Values from experiment

As measured, Ca5(BO3)3F (monoclinic) is found to have a unit cell of a = 8.125 Å, b = 16.051 Å, c = 3.538 Å.
As measured, NbN (ε, hexagonal) is found to have a unit cell of a = 2.951 Å.
Ni(NH3)6Cl2 (J1_1 type) was studied experimentally, and its unit cell equals a = 10.1 Å.
FeWO4 (ferberite) was studied experimentally, and its unit cell equals a = 4.71 Å, b = 5.7 Å, c = 4.94 Å.
Ga (base-centred orthorhombic) was studied experimentally, and its unit cell equals a = 4.524 Å, b = 4.523 Å, c = 7.661 Å.
As measured, PrBa2Cu2.55Al0.45O7 (ceramic, oxygen content 7-δ) is found to have a unit cell of a = 3.921 Å, b = 3.925 Å, c = 11.679 Å.
As measured, Y0.8Pr0.2Ba2Cu3O7 (nominal oxygen content) is found to have a unit cell of a = 3.828 Å, b = 3.89 Å, c = 11.673 Å.
As measured, Ca (hexagonal) is found to have a unit cell of a = 3.988 Å, c = 6.533 Å.
Si3N4 (hexagonal) was studied experimentally, and its unit cell equals a = 7.603 Å, c = 2.909 Å.
As measured, Fe (Im-3m, bcc, 298 K) is found to have a unit cell of a = 2.84 Å.
As measured, CuMn6SiO12 (I41/acd, abswurmbachite) is found to have a unit cell of a = 9.406 Å, c = 18.546 Å.
As measured, KAl11O17 (P63/mmc, D5_6 type) is found to have a unit cell of a = 5.59 Å, c = 22.72 Å.
Mg5(SiO4)2(OH)2 (hydroxyl-chondrodite, P21/b setting, monoclinic angle alpha 108.7 deg) was studied experimentally, and its unit cell equals a = 4.752 Å, b = 10.35 Å, c = 7.914 Å.
As measured, PrV2Al20 (Fd-3m, CeCr2Al20 type, 298 K) is found to have a unit cell of a = 14.591 Å.
Fe9S11 (smythite, pseudo-rhombohedral, hexagonal cell) was studied experimentally, and its unit cell equals a = 3.47 Å, c = 34.4 Å.
Pb(UO2)3(SeO3)2O2(H2O)3 (borzęckiite, orthorhombic) was studied experimentally, and its unit cell equals a = 7 Å, b = 7.13 Å, c = 17.1 Å.